Reported measurements

formula	unit cell (experimental)
GdCo4B (P6/mmm, CeCo4B type, 298 K)	a = 5.03 Å
Ba7Al13 (P-3m1, trigonal, listed as BaAl2, stoichiometry later revised to Ba7Al13)	a = 6.06 Å
Cs2LiLuBr6 (6L (HT-K2LiAlF6 type))	a = 7.76 Å, c = 19.2 Å
ZrLa2Se5 (orthorhombic)	a = 12.06 Å, b = 7.72 Å, c = 8.51 Å
Zn17Sc3 (1/1 approximant, Tsai-type)	a = 13.84 Å
La1.85Ba0.15CuO4 (tetragonal, nominal O4, 298 K)	a = 3.78 Å, c = 13.29 Å
Ag3AsO4 (P-43n, H2_1 type, 380 K)	a = 6.14 Å
Ca5(PO4)3Cl (chlorapatite, monoclinic, pseudohexagonal cell of monoclinic form)	a = 9.63 Å, c = 6.76 Å
Na2NpO4 (β)	a = 5.94 Å, b = 5.79 Å, c = 11.65 Å
Sb2O3 (γ)	a = 11.64 Å, b = 7.57 Å, c = 7.48 Å
Re0.65Ta0.35 (I-43m, A12)	a = 9.76 Å
CaCO3 (powder, aragonite, 299 K)	a = 4.96 Å, b = 7.97 Å, c = 5.74 Å
CaS (Fm-3m, powder, NaCl type, 299 K)	a = 5.7 Å
Mn50Ni41Sn9 (P4/mmm, powder, tetragonal martensite, CuAu type, as-prepared, coexists with austenite, 298 K)	a = 2.77 Å, c = 3.44 Å
Cu3ScS3 (P-3, trigonal)	a = 3.76 Å
LiMgVO4 (spinel type)	a = 8.27 Å